SiC (ceramic, insulating substrate material) was studied experimentally, and its Young's modulus equals 420 GPa. As measured, (NH4)2SnCl6 (Hill average of single-crystal elastic constants, 292 K) is found to have a Young's modulus of 21.2 GPa. NiTi (austenite) was studied experimentally, and its Young's modulus equals 83 GPa. Th (293 K) was studied experimentally, and its Young's modulus equals 80 GPa.